Experimental results

V6O13 (monoclinic, 298 K) by measurement -> unit cell a = 11.921 Å, c = 10.147 Å
(NH4)3K3(HP2O7)2(H2O)2 by measurement -> unit cell a = 19.41 Å, b = 6.158 Å, c = 16.9 Å
Ca0.5NdSiO4 (nepheline type) by measurement -> unit cell a = 10.89 Å, c = 8.85 Å
AsF5 (P63/mmc, hexagonal) by measurement -> unit cell a = 5.765 Å, c = 6.419 Å
V2TiO5 (berdesinskiite) by measurement -> unit cell a = 10.11 Å, b = 5.084 Å, c = 7.03 Å
CdCu2 (P63/mmc, C14) by measurement -> unit cell a = 4.96 Å, c = 7.98 Å
Cu0.335Se0.582(HSeO3)2CuCl3(H2O)3 (298 K) by measurement -> unit cell a = 7.175 Å, b = 9.074 Å, c = 17.725 Å
UO2CO3(H2O) (blatonite) by measurement -> unit cell a = 15.79 Å, c = 23.93 Å
NaSn16Pb2BiTe20 (polycrystal, cubic) by measurement -> unit cell a = 6.342 Å
Al11CuTi4 (high-temperature tetragonal) by measurement -> unit cell a = 3.917 Å, c = 16.524 Å
Y2Pb3Sn3S12 (orthorhombic) by measurement -> unit cell a = 3.902 Å, b = 20.1 Å, c = 11.517 Å
Au74.5In25Pt0.5 (powder, beta-Cu3Ti type, orthorhombic, annealed 4 days at 400 C) by measurement -> unit cell a = 5.84 Å, b = 5.14 Å, c = 4.72 Å